Values from experiment

La1.667MgTaO6 (ceramic, at microwave frequencies) by measurement -> static permittivity 22.5
PbZr0.52Ti0.48O3 (bulk, epsilon11, at 1 kHz, in the basal plane) by measurement -> static permittivity 1180
Nb2O5 (H, along b) by measurement -> static permittivity 120
(Pb0.70Ba0.30)Nb2O6 (ceramic) by measurement -> static permittivity 900
Ba0.5Sr1.5K0.5Na0.5Nb5O15 (in the basal plane) by measurement -> static permittivity 700
Ca0.2Sm0.2Li0.25Nd0.25TiO3 (ceramic, at microwave frequency) by measurement -> static permittivity 106
BaTiO3 (film, sol-gel film, 580 nm thick) by measurement -> static permittivity 1000
SiO2 (amorphous, fused silica, neither constant stress nor constant strain, 300 K) by measurement -> static permittivity 3.5
LiNbO3 (trigonal, clamped, along c) by measurement -> static permittivity 29
BaTi4O9 (ceramic, microwave frequency, commercial dielectric resonator) by measurement -> static permittivity 39
Ba0.4Sr0.6TiO3 (film, 100 nm film, ECR-MOCVD, TiN and RuO2 electrodes) by measurement -> static permittivity 600
PbCO3 (cerussite, field along vibration direction of greatest refractive index, greatest principal value) by measurement -> static permittivity 25.4
SrTiO3 (film, deposited at 475 C, Ru electrodes) by measurement -> static permittivity 100
PbNb2O6 (ceramic, orthorhombic, poled, 89.5% dense) by measurement -> static permittivity 390
AlN (film, reactively evaporated) by measurement -> static permittivity 8.5
Sr2GaSbO6 (tetragonal, at 1 MHz) by measurement -> static permittivity 12.7